Experimental results

## Si (n-type, amorphous alloy contact, as-sputtered, with Nb47Ni53)
Measured results
Schottky barrier for electrons: 0.51 eV

## SiC (P63mc, 6H, n-type, linear fit in T, with Ni, 300 K)
Measured results
Schottky barrier for electrons: 1 eV

## GaN (film, with Ti)
Measured results
Schottky barrier for electrons: 0.59 eV

## Si (n-type, approximate value, with W)
Measured results
Schottky barrier for electrons: 0.66 eV

## Si ((111) face, epitaxial, type-A interface, with NiSi2)
Measured results
Schottky barrier for electrons: 0.64 eV

## GaAs ((110) face, n-type, UHV-deposited contact, annealed above 370 C, with Au)
Measured results
Schottky barrier for electrons: 0.8 eV

## GaAs ((100) face, surface exposed to elemental S or Se before Au deposition, not a clean interface, with Au)
Measured results
Schottky barrier for electrons: 1 eV

## Si ((111) face, intimate contact on vacuum-cleaved surface, with Co)
Measured results
Schottky barrier for electrons: 0.61 eV

## Si (with Au, 300 K)
Measured results
Schottky barrier for electrons: 0.8 eV

## GaAs (n-type, with Cr, 300 K)
Measured results
Schottky barrier for electrons: 0.77 eV

## SiC (P63mc, film, 4H, n-type epitaxial layer, ideality factor 1.4, with Ni)
Measured results
Schottky barrier for electrons: 1.3 eV

## GaAs (n-type, HCl:H2O cleaned, contact annealed at 350 C, with Mn)
Measured results
Schottky barrier for electrons: 0.81 eV

## In0.52Al0.48As (film, with Al)
Measured results
Schottky barrier for electrons: 0.56 eV

## GaN (with Cu)
Measured results
Schottky barrier for electrons: 0.85 eV

## Si (to inversion layer on p-type Si, with ErSi)
Measured results
Schottky barrier for electrons: 0.28 eV

## GaAs (n-type, approximate value, with Ni)
Measured results
Schottky barrier for electrons: 0.83 eV